composition	heat capacity (experimental) [J/(mol K)]
PbSe (Fm-3m, NaCl type, 300 K)	50.3
PuO2 (298.15 K)	69.8
Ni (298.15 K)	26.04
MoO3 (from polynomial fit to data, 298.15 K)	74.494
Y2.7Yb0.3Al5O12 (Ia-3d, garnet, 10 at% Yb-doped, approximate)	390
Ni	26.7
Pu (α, primitive monoclinic, 298 K)	31.192
Mg (P63/mmc, hcp, 293 to 373 K)	25
V (mean over 20-100 C, 293 to 373 K)	25.6
MnO2 (298 K)	54.14
Te (mean value, about room temperature to 100 C)	25.6
KCl (Fm-3m)	52.4
ThC2 (C2/c, α, 298 K)	56.7
HgI2 (291 K)	75
NH4Cl (solid, 273 K)	79.8
Fe (Armco iron, 99.75% Fe, 300 K)	25
CdI2 (P-3m1, CdI2 type)	78.81
CaHPO4 (298 K)	110
Be2C	41.97
Cr (mean over 0-100 C, 273 to 373 K)	23.4
Bi (mean over range, 293 to 373 K)	26.4
Al (approximate, at ordinary temperatures)	24.6
NbC0.93 (disordered carbon vacancies, smoothed, 298.16 K)	35.67
Cu0.6Ni0.4 (273 K)	25.8
Pt (specific heat relative to water = 1, historical 1819 measurement)	25.6
Li (mean over range, 273 to 292 K)	24.3
Al (approximate value, 294 K)	24.8
V (Im-3m, bcc, 298 K)	25.6
MgO (Fm-3m, periclase, 298 K)	37.24
Ni (specific heat relative to water = 1, historical 1819 measurement)	25.42
AlSb (298 K)	46.4
P (red, 298 K)	20.83